Values from experiment

composition & method & melting point [°C] \\
\hline
Fe (approximate) & experiment & 1540 \\
ZnFe2O4 (Fd-3m, spinel) & experiment & 1720 \\